{"formula": "Mg (minimum over directions, along 53.3 deg from c)", "source": "experimental", "Young's modulus [GPa]": 42.86}
{"formula": "WC (hexagonal)", "source": "experimental", "Young's modulus [GPa]": 669}
{"formula": "Pd81Si19 (amorphous, annealed below glass transition, 298 K)", "source": "experimental", "Young's modulus [GPa]": 80}
{"formula": "S", "source": "experimental", "Young's modulus [GPa]": 19.4}